Experimental results

- HgTe (coloradoite): density (measured) 8.1 g/cm³
- C (graphite, theoretical full density, 298 K): density (measured) 2.3 g/cm³
- CaAl(OH)2(PO4)(H2O) (foggite): density (measured) 2.8 g/cm³
- NiS2 (Pa-3, pyrite type, X-ray density): density (measured) 4.4 g/cm³
- Ca5B12O23(H2O)9 (priceite): density (measured) 2.4 g/cm³
- PbPd3 (zvyagintsevite): density (measured) 13 g/cm³
- ZnI2 (288 to 298 K): density (measured) 4.7 g/cm³
- SnSe2 (P-3m1, trigonal): density (measured) 6 g/cm³
- P (black phosphorus, 293 K): density (measured) 2.7 g/cm³
- Bi0.8Nd0.2FeO3 (ceramic, X-ray density, nominal composition, minor impurity phases present): density (measured) 8.2 g/cm³
- H2O (hexagonal ice, 270 K): density (measured) 0.92 g/cm³
- Rb2MnF4 (I4/mmm, K2NiF4 type): density (measured) 4 g/cm³
- UO2 (uraninite, specific gravity of mineral): density (measured) 11 g/cm³
- HgTe (F-43m, zincblende): density (measured) 8.2 g/cm³
- Rb2SeO4 (rhombic): density (measured) 3.9 g/cm³
- CaCO3 (P63/mmc, vaterite): density (measured) 2.7 g/cm³